- BaSO4 (Pnma, barite): bulk modulus (measured) 53 GPa
- TiAl (γ): bulk modulus (measured) 111 GPa
- SnI4 (isothermal, 298 K): bulk modulus (measured) 7.9 GPa
- Cu (99.90% pure): bulk modulus (measured) 139 GPa
- Nd (isothermal, 298 K): bulk modulus (measured) 32.552 GPa
- Cs2S2O6 (hexagonal, adiabatic, Hill average of single-crystal constants, 293 K): bulk modulus (measured) 14.97 GPa
- Sm4Bi3 (I-43d, polycrystal, anti-Th3P4 type, Murnaghan fit below valence transition): bulk modulus (measured) 52.3 GPa
- LiH (polycrystal, isothermal, 7Li isotope, Murnaghan fit, 298 K): bulk modulus (measured) 33.6 GPa
- SiO2 (quartz, isotropic average): bulk modulus (measured) 37 GPa
- KCl (Fm-3m, NaCl structure, derived from adiabatic value, 800 K): bulk modulus (measured) 13.2 GPa
- Al2O3 (ceramic, 99.5% purity, 298 K): bulk modulus (measured) 228 GPa
- Ag (298 K): bulk modulus (measured) 101.2 GPa